Measured properties

[measured] UO2 (1273 K): Knoop hardness = 130 kgf/mm²
[measured] MgO (ceramic, typical sintered ceramic): Knoop hardness = 700 kgf/mm²
[measured] Mg3Si4O10(OH)2 (talc): Knoop hardness = 12.3 kgf/mm²
[measured] Ag17Sn3: Knoop hardness = 78 kgf/mm²
[measured] Si3N4 (ceramic, 1000 g load, hot pressed): Knoop hardness = 1500 kgf/mm²
[measured] NaCl (along [110]): Knoop hardness = 16 kgf/mm²
[measured] InP (F-43m, zincblende): Knoop hardness = 401 kgf/mm²
[measured] Al (polycrystal, approximate, as-cast 99.999% Al, 5 g load, 298 K): Knoop hardness = 45 kgf/mm²
[measured] ZnS (ceramic, Irtran-2, pressure-sintered): Knoop hardness = 250 kgf/mm²
[measured] YB12 (Fm-3m, UB12 type, 100 g load): Knoop hardness = 2330 kgf/mm²
[measured] KCl: Knoop hardness = 8 kgf/mm²
[measured] WC (hexagonal, load 0.1 kgf): Knoop hardness = 1800 kgf/mm²
[measured] BN (cubic, HK 50): Knoop hardness = 4700 kgf/mm²
[measured] SiC: Knoop hardness = 2540 kgf/mm²
[measured] Al2O3 (hexagonal): Knoop hardness = 2100 kgf/mm²
[measured] Pt (film, electrodeposited from fused cyanide at 600 C, 100 g load): Knoop hardness = 78 kgf/mm²